Reported measurements

Task: give the experimental result for Ca(VO)2(PO4)2(H2O)5 (sincosite, calculated from X-ray cell).
Answer: density 2.97 g/cm³

Q: What density has been measured for NbN0.479 (Nb2N, 300 K)?
A: 8.33 g/cm³.

Q: What density has been measured for YbAl2?
A: 6.168 g/cm³.

Task: give the experimental result for LiMn0.4Ni0.4Co0.2O2.
Answer: density 4.7 g/cm³

Q: What density has been measured for Pb3Mn3TeAs2O14 (polycrystal, trigonal, X-ray density)?
A: 6.232 g/cm³.

Task: give the experimental result for PbFe12O19.
Answer: density 5.66 g/cm³

Q: What density has been measured for Sr2SiO4?
A: 4.5 g/cm³.

Task: give the experimental result for Cu (high-conductivity casting copper).
Answer: density 8.9 g/cm³